composition, source, activation energy of diffusion [kcal/mol]
"Fe0.9891V0.0109 (polycrystal, γ, for Fe, 1373 to 1573 K)", experimental, 66.2
"Ag (for Ar, 873 to 1073 K)", experimental, 33.6
"W (for B, 1173 to 1573 K)", experimental, 17.2
"Pb (for Sn, 513 to 598 K)", experimental, 23.75
"Ti (polycrystal, beta, low-energy term of two-exponential fit, for Co, 1173 to 1873 K)", experimental, 30.6
"Al (Fm-3m, fcc, 0.84 at.% Zn, for Zn, 688 to 828 K)", experimental, 27.8
"Pt (for Pt, 1598 to 1873 K)", experimental, 68.1
"Mo0.162Nb0.838 (intrinsic diffusion coefficient, for Mo)", experimental, 134.6
"Cr0.0993Ni0.9007 (polycrystal, for Ni, 1223 to 1523 K)", experimental, 57
"Fe (α (bcc), for Co)", experimental, 63
"Cd (P63/mmc, hcp, for Cd, in the basal plane)", experimental, 19.1
"Fe0.952Ge0.048 (polycrystal, for Fe, 1173 to 1473 K)", experimental, 58
"Ag0.957Ge0.043 (polycrystal, for Ag, 973 to 1123 K)", experimental, 44.5
"Cu0.9Zn0.1 (for Zn, 1073 to 1173 K)", experimental, 47
"Ni0.531Al0.469 (δ, for Co, 1323 to 1623 K)", experimental, 67.6
"Zr (polycrystal, for U, 1173 to 1338 K)", experimental, 30.5
"Co0.9959W0.0026Fe0.0015 (for W, 1423 to 1623 K)", experimental, 68
"Zn (240 C to melting point, for Zn, in the basal plane)", experimental, 24.3
"Ti (P63/mmc, α, H2 at 760 mm Hg, for H, 773 to 1097 K)", experimental, 12.4
Co0.90Al0.10 (for Co), experimental, 67.5
"Zn0.998Cu0.002 (for Zn, in the basal plane)", experimental, 26
"Ag0.992Sn0.008 (for Ag, 893 to 1073 K)", experimental, 40.2
"Al2O3 (polycrystal, for Fe, 1173 to 1373 K)", experimental, 27
"Co (polycrystal, for Fe, 1377 to 1576 K)", experimental, 62.7
"K (bcc, for K)", experimental, 9.36
"Al (for H, 623 to 873 K)", experimental, 9.78
"Nb (polycrystal, for O, 296 to 1818 K)", experimental, 26.2
"Fe2SiO4 (fayalite, for Mg, along c, 1173 to 1373 K)", experimental, 49.8
"Zr0.85Ca0.15O1.85 (polycrystal, for Ca)", experimental, 98.8
"Au (trace atoms, high temperatures, for Cu)", experimental, 40.65
"Zn0.9965Ag0.0035 (for Zn, along c, 618 to 693 K)", experimental, 21.95
"Cu (for Cu, 1133 to 1243 K)", experimental, 49